Measured properties

compound	unit cell (experimental)
MnSi (P213, FeSi type)	a = 4.557 Å
NaNbO3 (orthorhombic, 298 K)	a = 5.6 Å, c = 5.6 Å
KO2 (tetragonal)	a = 4.033 Å, c = 6.699 Å
TiS2	c = 5.688 Å
Zn2GaTe3I (cubic)	a = 6.04 Å
CrBe12 (I4/mmm, ThMn12 type)	a = 7.234 Å, c = 4.176 Å
InFeCoO4 (Fd-3m, spinel)	a = 8.638 Å
K (4.2 K)	a = 5.2 Å
RbPdF3 (cubic perovskite)	a = 4.29 Å
PdS2 (orthorhombic PdS2 type)	a = 5.457 Å, b = 5.542 Å, c = 7.534 Å
NaRbUF6 (P-3, hexagonal, P-3)	a = 6.29 Å, c = 8.13 Å
NiAs (P63/mmc, NiAs type)	a = 3.619 Å, c = 5.049 Å
MgI2 (hexagonal)	a = 4.148 Å, c = 6.894 Å
Pb6Sb14S27 (zinkenite)	a = 44.14 Å, c = 8.62 Å
Cu2NiGeS4 (zincblende-like, orthorhombic, 300 K)	a = 5.332 Å, b = 5.263 Å, c = 5.227 Å
Fe1.84Mg0.08Mn0.08Ca0.004SiO4 (olivine)	a = 4.816 Å, b = 10.469 Å, c = 6.099 Å
RuTi (Pm-3m, CsCl type)	a = 3.06 Å
Mg6Si4O10(OH)8 (chrysotile, monoclinic)	b = 9.24 Å
TiO2 (columbite TiO2-II)	a = 4.532 Å, b = 5.502 Å, c = 4.906 Å
ErNiAl (P-62m, ZrNiAl type)	a = 6.974 Å, c = 3.801 Å
PbTe (doped with 0.67 at.% Bi)	a = 6.46 Å
Ni0.943S (P63/mmc, powder, β, NiAs type, quenched from 485 °C)	a = 3.432 Å, c = 5.312 Å
Ag2SO4 (powder, 9 K)	a = 5.796 Å, b = 12.667 Å, c = 10.224 Å
GdNiGe3 (SmNiGe3 type)	a = 21.545 Å, b = 4.079 Å, c = 4.073 Å
Fe2O3(H2O)1.2 (hydrated ferric oxyhydroxide polymer, cubic)	a = 8.37 Å
CdTe	a = 6.46 Å
YBa2Cu3O6 (P4/mmm, tetragonal 123-T, approximate, rounded value)	a = 3.9 Å, c = 11.8 Å
LiAg (Pm-3m, CsCl type)	a = 3.169 Å
Pb2Ru2O6.5 (powder, pyrochlore)	a = 10.252 Å
K2Mg6Si6Al2O20F4 (fluorophlogopite, monoclinic, regression of lattice parameter data, value at 0 C, 273 K)	a = 5.306 Å, c = 10.13 Å
Ce0.08Zr0.92O2 (ceramic, monoclinic, athermal martensite, quenched from 1100 C to room temperature)	a = 5.199 Å, b = 5.212 Å, c = 5.369 Å
Co4Fe(OH)11 (hexagonal)	a = 3.11 Å, c = 23.1 Å